| composition | Debye temperature [K], experimental |
|---|---|
| K (referred to 0 K) | 91.1 |
| FeS2 | 637 |
| Ag (calorimetric, 0 K) | 226 |
| HgSe (F-43m, zinc blende, extrapolated to 0 K, calorimetric) | 142 |
| AgBr (Fm-3m) | 145 |
| Hg (solid, Debye fit to heat capacity where Cv is about half the Dulong-Petit value, calorimetric) | 100 |
| Te0.14Se0.86 (amorphous, elastic) | 103.8 |
| Au (limit at 0 K, calorimetric) | 161.8 |
| Er (measured at about half the Debye temperature) | 165 |
| C (graphite, along c) | 760 |
| W (calculated from measured single-crystal elastic constants, elastic) | 384 |
| TlSr2PrCu2O7 (ceramic, 1212, minor 1201 phase present, elastic, 80 K) | 279 |
| Ag (cubic, elastic, 0 K) | 226.46 |
| Ti (high-temperature harmonic value, from entropy corrected to fixed volume, calorimetric) | 351 |
| Sn (white, low temperature limit) | 200 |
| Zr (fitted to heat capacity near half the Dulong-Petit value, calorimetric) | 250 |